{"formula": "Ti", "source": "measured", "melting point [°C]": 1672}